Measured properties

HfP (hexagonal) by measurement -> density 9.78 g/cm³
Na2Ca2Si9Al6O30(H2O)8 (mesolite) by measurement -> density 2.27 g/cm³